Values from experiment

Zn3In2S6 (E perpendicular to c, photocapacitance, in the basal plane, 295 K) by measurement -> band gap 2.76 eV
CdSe (P63mc, wurtzite, direct, 300 K) by measurement -> band gap 1.75 eV
ZnO (film, direct, A exciton band, Lorentzian fit, epitaxial on sapphire, optical absorption, 295 K) by measurement -> band gap 3.4 eV
Ga0.17In0.83As0.34P0.66 by measurement -> band gap 1.14 eV
LiBi4Nb3O14 by measurement -> band gap 3.0 eV
Ga0.84In0.16As0.68P0.32 by measurement -> band gap 1.55 eV
AlN (P63mc, wurtzite, direct, 300 K) by measurement -> band gap 6.21 eV
Al2O3 (R-3c, α, direct) by measurement -> band gap 8.8 eV
Sm2Ti2S2O5 (layered perovskite) by measurement -> band gap 2.13 eV
CuGaS2 (I-42d, chalcopyrite, 298 K) by measurement -> band gap 2.5 eV
Sb2Te3 (thermal gap, slowly crystallized samples; zero gap also reported) by measurement -> band gap 0.3 eV
CdS (parallel polarisation) by measurement -> band gap 2.4 eV